Values from experiment

BI3 | experimental | melting point 49 °C
SrHBr (P4/nmm, PbFCl type) | experimental | melting point 835 °C
GeO2 | experimental | melting point 1100 °C
PbBi2S4 (incongruent) | experimental | melting point 755 °C